Experimental results

compound	heat capacity (experimental) [J/(mol K)]
NaOH (298 K)	57.213
ZnS (multispectral grade, hot isostatically pressed, 300 K)	44.8
Mg2Al4Si5O18 (298 K)	452.3
Ca3N2 (298 K)	114
CoCl2 (298 K)	78.66
Ca (298.15 K)	26.28
Ru (298 K)	24.06
Ag	25.15
Sn (white, source labels it c_v, 300 K)	26.4
Cu (298 K)	24.75
Pd (Fm-3m, fcc, 298 K)	26.02
CuSO4(H2O)5 (298 K)	281